formula, source, density [g/cm³]
Sc (298 K), experimental, 2.9
Ge (293 K), experimental, 5.32
"Si3N4 (amorphous, CVD-grown)", experimental, 2.8
"MgO (Fm-3m, periclase, X-ray density from cell volume)", experimental, 3.585
"Li4RhH5 (Cmcm, orthorhombic, X-ray density from unit cell)", experimental, 2.895
"FeS2 (Pnn2, marcasite, X-ray density)", experimental, 4.88
"B4C (ceramic, commercial armor ceramic)", experimental, 2.5
"W (polycrystal, drawn wire, 0.15 mm diameter)", experimental, 19.22
MnO(OH) (manganite), experimental, 4.4
"Na1.25Pd4Si4 (I4/mcm, tetragonal, directly measured, not X-ray density)", experimental, 5.89
"Er (hexagonal, 298 K)", experimental, 9.064
"Ca5Al2(AsO4)4(OH)4(H2O)12 (tapiaite, calculated from X-ray cell)", experimental, 2.69
"BaGa2As2 (calculated from X-ray cell, 200 K)", experimental, 5.53
"LiTaO3 (R3c, congruent composition)", experimental, 7.456
"Sn4Bi2Se7 (cubic, 298 K)", experimental, 6.254
Ho2O3, experimental, 8.36
"ZrO2 (baddeleyite, monoclinic)", experimental, 5.85
CsInSiSnSe6 (X-ray density), experimental, 4.758
ZnO (bulk reference value), experimental, 5.61
Th (300 K), experimental, 11.694
"CaMgSi2O6 (diopside, specific gravity)", experimental, 3.4
"ZrC0.682 (ceramic, theoretical density, fully dense)", experimental, 6.37
"BiCuSeO (P4/nmm, ZrCuSiAs type, theoretical density from lattice parameters, 298 K)", experimental, 8.9
"(AlF)2SiO4 (topaz, orthorhombic, 299 K)", experimental, 3.563